Laboratory data

## Cu2CoSiS4 (incongruent)
Lab-measured results
melting point: 985 °C

## ThAl3 (incongruent)
Lab-measured results
melting point: 1120 °C

## B2Cl4
Lab-measured results
melting point: -93 °C

## KAlSi3O8 (C2/m, orthoclase)
Lab-measured results
melting point: 1117 °C

## HNO3H2O (solid, congruent)
Lab-measured results
melting point: -38 °C

## PbTe (Fm-3m, halite)
Lab-measured results
melting point: 925 °C

## SeCl4 (sublimes at 196 C)
Lab-measured results
melting point: 305 °C

## Ir
Lab-measured results
melting point: 2450 °C